Experimental results

When GaAs is measured, the cohesive energy is 3.35 eV per atom. Researchers measured Tl2O and found that its cohesive energy is 2.69 eV per atom. Researchers measured Mg (hcp) and found that its cohesive energy is 1.51 eV per atom. Researchers measured Ar (solid, sublimation energy at 0 K, 0 K) and found that its cohesive energy is 0.0816 eV per atom. Researchers measured BP (F-43m, zincblende) and found that its cohesive energy is 5.2 eV per atom. When Cl (solid, 0 K) is measured, the cohesive energy is 1.51 eV per atom. Researchers measured CuInTe2 (heat of atomization) and found that its cohesive energy is 2.78 eV per atom. When Cs (heat of sublimation to atoms) is measured, the cohesive energy is 0.82 eV per atom. Researchers measured Nb (tabulated as surface binding energy, taken equal to cohesive energy) and found that its cohesive energy is 7.57 eV per atom. When C (sublimation energy) is measured, the cohesive energy is 7.4 eV per atom. When Ge (Fd-3m, diamond) is measured, the cohesive energy is 3.87 eV per atom. Researchers measured K2Se and found that its cohesive energy is 2.7 eV per atom. When K2O is measured, the cohesive energy is 2.72 eV per atom. Researchers measured Al (Fm-3m, fcc) and found that its cohesive energy is 3.39 eV per atom. When KF (Fm-3m, NaCl structure) is measured, the cohesive energy is 3.79 eV per atom. Researchers measured Ta2O5 (atomization enthalpy at 298 K, from measured heats, 298 K) and found that its cohesive energy is 7.16 eV per atom.